Measurements on Cs(MoO2)HP2O7 yield a monoclinic angle β of 100.1 °.
Measurements on Na2BeF4 (β (monoclinic)) yield a monoclinic angle β of 95 °.
By experiment, one obtains for NbOCl2 (monoclinic) a monoclinic angle β of 105 °.
Measurements on As3S5AlCl4 yield a monoclinic angle β of 104 °.
Measurements on S (γ, monoclinic S8) yield a monoclinic angle β of 112.7 °.
Measurements on Li4SiO4 (α, 150 K) yield a monoclinic angle β of 99.04 °.
By experiment, one obtains for HgBi2S4 (grumiplucite) a monoclinic angle β of 118.28 °.
Measurements on ZnWO4 (Cr3+-doped) yield a monoclinic angle β of 90.6 °.